Task: give the experimental result for ZnO (n-type; average where reported values spread, with Pd, 300 K).
Answer: Schottky barrier for electrons 0.68 eV

Q: What Schottky barrier for electrons has been measured for SiO2 (amorphous, film, relative to Al barrier taken as 3.2 eV, with Mg)?
A: 2.4 eV.

Task: give the experimental result for GaN (n-type, chemically cleaned, air-exposed, with Ni).
Answer: Schottky barrier for electrons 0.8 eV

Task: give the experimental result for GaAs ((100) face, n-type, sulfur-passivated surface, apparent barrier, annealed up to 350 C, with RuO2, 298 K).
Answer: Schottky barrier for electrons 0.84 eV

Q: What Schottky barrier for electrons has been measured for ZnO ((0001) face, Zn-polar, ideality factor 1.15, with Au)?
A: 0.63 eV.

Q: What Schottky barrier for electrons has been measured for ZnS (n-type; average where reported values spread, with Pd, 300 K)?
A: 1.87 eV.

Task: give the experimental result for GaAs ((100) face, 1e+17 carriers per cm³, n-type, approximate value, with Ni80Fe20, 298 K).
Answer: Schottky barrier for electrons 0.8 eV

Task: give the experimental result for GaAs ((100) face, n-type, clean surface, with Pd).
Answer: Schottky barrier for electrons 0.93 eV

Task: give the experimental result for GaAs ((100) face, n-type, with Fe).
Answer: Schottky barrier for electrons 0.81 eV

Task: give the experimental result for GaN ((0001) face, laterally homogeneous, image-force corrected, with Ag).
Answer: Schottky barrier for electrons 0.9 eV

Q: What Schottky barrier for electrons has been measured for GaAs (evaporated Pt film, with Pt)?
A: 0.905 eV.

Task: give the experimental result for Si (n-type, with La).
Answer: Schottky barrier for electrons 0.4 eV

Q: What Schottky barrier for electrons has been measured for GaAs ((111) face, n-type, CE surface, with Au, 300 K)?
A: 1.03 eV.

Task: give the experimental result for GaAs ((110) face, n-type, atomically clean surface, with In, 300 K).
Answer: Schottky barrier for electrons 0.91 eV

Task: give the experimental result for InP ((110) face, in situ cleaved, n-type, with Au).
Answer: Schottky barrier for electrons 0.5 eV

Task: give the experimental result for Si (n-type; average where reported values spread, with Mo, 300 K).
Answer: Schottky barrier for electrons 0.69 eV

Task: give the experimental result for Si ((111) face, 2 Å V on (7x7) surface, annealed at 200 C, unmixed interface, with V).
Answer: Schottky barrier for electrons 0.7 eV

Q: What Schottky barrier for electrons has been measured for GaAs (reactively sputtered contact, with WN)?
A: 0.84 eV.

Task: give the experimental result for SiC (P63mc, (0001) face, 4H, n-type, as-deposited contact, with Mo).
Answer: Schottky barrier for electrons 1.11 eV

Task: give the experimental result for Si (n-type, with Mo).
Answer: Schottky barrier for electrons 0.61 eV

Q: What Schottky barrier for electrons has been measured for ZnO (film, with Pd)?
A: 0.701 eV.

Q: What Schottky barrier for electrons has been measured for GaAs (approximate value, Au-capped LaB6 contact, with LaB6)?
A: 0.9 eV.

Task: give the experimental result for GaAs (film, approximate, MBE-grown surface, in situ Al, no H2S exposure, with Al).
Answer: Schottky barrier for electrons 0.8 eV

Q: What Schottky barrier for electrons has been measured for GaP (n-type, highest reported value, with Ti, 300 K)?
A: 1.12 eV.